Values from experiment

When Pd (Fm-3m, fcc) is measured, the Poisson's ratio is 0.39.